Reported measurements

formula	static permittivity (measured)
Ca0.66La0.34Ti0.66Ga0.34O3 (ceramic, at microwave frequency)	48
K0.5Na0.5NbO3 (doped with 1% Sr)	500